Values from experiment

composition, source, superconducting temperature [K]
"Tl2Ba2CuO6 (Tl-2201, overdoped)", measured, 13
Re (film), measured, 6.7
Hg (rhombohedral), measured, 4.153
La1.914Sr0.086CuO4 (oxygen content 4+delta), measured, 22.4
Bi1.6Pb0.4Sr2Ca2Cu3O10 (oxygen content 10+delta), measured, 107
"(Nb0.75V0.25)3Au (Pm-3n, Cr3Si type)", measured, 3
"Tl0.5Bi0.5Sr2CaCu2O7 (P4/mmm, polycrystal, onset, approximate; nominal Tl:Bi 1:1, oxygen content uncertain)", measured, 100
"Be (bulk, approximate)", measured, 0.03
KHg0.9Pb0.1C8, measured, 1.73
"Bi2Sr2CaCu2O8 (film, optimally doped, 150 nm flake peeled from single crystal)", measured, 91
"Tl2Ca2Ba2Cu3O10 (film, 0.2 um thin film, highest Tc, oxygen content not determined)", measured, 97
"LaPt3.2Au0.8Ge12 (Im-3, filled skutterudite)", measured, 6.3
"YBa2Cu2.88Al0.12O7 (nominal O7, oxygen content not determined)", measured, 51
Ge3Te4, measured, 1.8
YBa1.8Sr0.2Cu3O7, measured, 87
Nb0.6Ti0.4, measured, 9.8